Reported measurements

Experiments find that InSb (F-43m, zincblende) has a melting point of 797 K.

Experiments find that TaC has a melting point of 4164 K.

Experiments find that TaB2 has a melting point of 3273 K.

Experiments find that FeCl3(H2O)6 (congruent) has a melting point of 310 K.

Experiments find that Au (bulk, approximate) has a melting point of 1336 K.

Experiment gives MgAl2O4 (Fd-3m, spinel, congruent) a melting point of 2381 K.

Experiments find that Mo (Im-3m, bcc) has a melting point of 2894 K.

Experiment gives MgTl4(P3O9)2 (incongruent) a melting point of 763 K.

Experiments find that Pb (fcc) has a melting point of 601 K.

Experiment gives YCl3 a melting point of 994.15 K.

Experiment gives GeO2 (II, insoluble) a melting point of 1359 K.

Experiment gives Mg2Ni (approximate) a melting point of 1032 K.

Experiments find that MgO has a melting point of 3110 K.

Experiments find that CuI has a melting point of 878 K.

Experiments find that NbN (cubic, approximate, unreliable, nitrogen loss on heating) has a melting point of 2477 K.

Experiment gives Hf a melting point of 2494 K.